Measured properties

## Mo0.525Rh0.475 (P63/mmc, hcp, Mo-side limit of homogeneity range, mean value)
Lab-measured results
unit cell: a = 2.755 Å

## Na11.5(AlO2)11.5(SiO2)9.7(PO2)2.8(OH)2.8(H2O)24.8 (zeolite P-A, zeolite A type, cubic, pseudo cell)
Lab-measured results
unit cell: a = 12.24 Å

## V2O5 (film, orthorhombic)
Lab-measured results
unit cell: a = 11.53 Å, b = 3.56 Å, c = 4.35 Å

## U2N2As (P-3m1, Ce2O2S type)
Lab-measured results
unit cell: a = 3.833 Å, c = 6.737 Å

## Ba2Al4Si6O20(H2O)8 (P-421m, edingtonite, tetragonal)
Lab-measured results
unit cell: a = 9.58 Å, c = 6.52 Å

## Er(ClO4)3(H2O)6 (Fm-3m)
Lab-measured results
unit cell: a = 11.9 Å

## SnCo2O4 (Fd-3m, H1_1 (spinel type))
Lab-measured results
unit cell: a = 8.63 Å

## N2 (α, cubic, 21 K)
Lab-measured results
unit cell: a = 5.67 Å

## AlO(OH) (diaspore)
Lab-measured results
unit cell: a = 4.39 Å, b = 9.42 Å, c = 2.84 Å

## La0.9Tb0.1NbO4 (powder, monoclinic)
Lab-measured results
unit cell: a = 5.55 Å, b = 11.493 Å, c = 5.196 Å

## Ba(Co0.5Mo0.5)O3
Lab-measured results
unit cell: a = 4.043 Å

## LaAs (Fm-3m, rock salt)
Lab-measured results
unit cell: a = 6.14 Å

## Mg2Sm7Si6O23(OH)3 (R3c)
Lab-measured results
unit cell: a = 10.62 Å, c = 36.8 Å

## OsAs2 (loellingite)
Lab-measured results
unit cell: b = 6.191 Å

## CeSb (Fm-3m, rocksalt)
Lab-measured results
unit cell: a = 6.425 Å

## Gd2O3 (rare earth C)
Lab-measured results
unit cell: a = 10.81 Å

## Cr2N (hexagonal)
Lab-measured results
unit cell: a = 4.759 Å

## BiAsO4 (I41/a, scheelite)
Lab-measured results
unit cell: a = 5.08 Å, c = 11.7 Å

## ZnY6Si2S14 (hexagonal)
Lab-measured results
unit cell: c = 5.65 Å

## Rh2As (β, Co2P type (C23))
Lab-measured results
unit cell: a = 5.91 Å

## MnCr2O4 (Fd-3m, spinel)
Lab-measured results
unit cell: a = 8.432 Å

## CaNi5 (P6/mmm, CaCu5 type, standard hexagonal setting; source lists sixfold axis as a)
Lab-measured results
unit cell: a = 4.955 Å, c = 3.941 Å

## I (orthorhombic)
Lab-measured results
unit cell: a = 4.805 Å, b = 7.269 Å, c = 9.8 Å

## K2Ca(SO4)2(H2O) (syngenite, monoclinic)
Lab-measured results
unit cell: a = 9.775 Å, b = 7.156 Å, c = 6.251 Å